According to lab measurements, MgLiAs (C1 type (fluorite-like)) has a unit cell of a = 6.21 Å.
According to lab measurements, SrLaAlO4 (I4/mmm, K2MgF4 type) has a unit cell of a = 3.75 Å.
In the laboratory, GdIr2Ge2 shows a unit cell of a = 4.113 Å, b = 4.207 Å, c = 10.167 Å.
In the laboratory, CrSi (P213, B20) shows a unit cell of a = 4.622 Å.
In the laboratory, K5Ca2Al9Si23O64(H2O)24 (merlinoite) shows a unit cell of a = 14.1 Å, b = 14.2 Å, c = 10 Å.
In the laboratory, LaRu2 (Fd-3m, cubic Laves phase, MgCu2 type) shows a unit cell of a = 7.702 Å.
In the laboratory, UGa2 shows a unit cell of a = 4.22 Å, c = 4.02 Å.
In the laboratory, Mn (β, cubic A13, phase stable at 727-1095 C) shows a unit cell of a = 6.313 Å.
In the laboratory, Bi2S3 (bismuthinite) shows a unit cell of a = 11.15 Å, b = 11.29 Å, c = 3.98 Å.
According to lab measurements, PmBr3 (PuBr3 type) has a unit cell of a = 12.65 Å, b = 4.08 Å, c = 9.12 Å.
According to lab measurements, KLaSiS4 (monoclinic) has a unit cell of a = 6.533 Å.
In the laboratory, Cr2N (ε, hexagonal) shows a unit cell of a = 4.8 Å, c = 4.47 Å.